Experimental results

Sn was studied experimentally, and its vacancy formation energy equals 0.51 eV.
As measured, Sn (single-vacancy assignment uncertain) is found to have a vacancy formation energy of 0.51 eV.
As measured, Al (Fm-3m, fcc) is found to have a vacancy formation energy of 0.7 eV.
V (bcc) was studied experimentally, and its vacancy formation energy equals 2.1 eV.
As measured, In (tetragonal) is found to have a vacancy formation energy of 0.52 eV.
Ge was studied experimentally, and its vacancy formation energy equals 2.2 eV.
As measured, Kr (solid, for Kr) is found to have a vacancy formation energy of 0.077 eV.
CoSi2 (effective formation enthalpy, approximate) was studied experimentally, and its vacancy formation energy equals 1.1 eV.
Au (fcc) was studied experimentally, and its vacancy formation energy equals 0.97 eV.
Zn (monovacancy, for Zn) was studied experimentally, and its vacancy formation energy equals 0.54 eV.
As measured, Cd (P63/mmc, hcp) is found to have a vacancy formation energy of 0.42 eV.
As measured, Ni75Al25 (Pm-3m, L12, ordered phase) is found to have a vacancy formation energy of 1.8 eV.
As measured, Fe (Im-3m, α) is found to have a vacancy formation energy of 2 eV.
As measured, W (Im-3m, bcc) is found to have a vacancy formation energy of 3.6 eV.
Zn (trapping model analysis) was studied experimentally, and its vacancy formation energy equals 0.54 eV.
As measured, Ge (for Ge) is found to have a vacancy formation energy of 2 eV.
Rb (Im-3m, bcc, for Rb) was studied experimentally, and its vacancy formation energy equals 0.31 eV.
Cs was studied experimentally, and its vacancy formation energy equals 0.3 eV.
As measured, Ti (P63/mmc, α (hcp)) is found to have a vacancy formation energy of 1.3 eV.
As measured, Pt (recommended value) is found to have a vacancy formation energy of 1.5 eV.